Experimental results

compound & method & density [g/cm³] \\
\hline
CaWO4 (I41/a, scheelite) & experiment & 6.16 \\
Tl2SiS3 (triclinic, calculated from lattice parameters) & experiment & 5.62 \\
Al2SiO5 (andalusite, natural, 2.8% of Al replaced by Mn, Fe, Ti) & experiment & 3.16 \\
Bi7Te3 (R-3m, hedleyite, measured specific gravity, natural mineral) & experiment & 8.91 \\
Mg1.6Fe0.4SiO4 (Pnma, olivine, printed as specific gravity) & experiment & 3.4 \\
LiH (natural Li isotopes, 298 K) & experiment & 0.776 \\
Dy2S3 (monoclinic, 298 K) & experiment & 6.08 \\
CaO (Fm-3m, rocksalt) & experiment & 3.285 \\
CoI2 (288 to 298 K) & experiment & 5.68 \\
KNO3 (saltpeter, orthorhombic, 283.75 K) & experiment & 2.11 \\
CeBSiO5 (stillwellite) & experiment & 4.61 \\
CsO2 (298 K) & experiment & 3.8 \\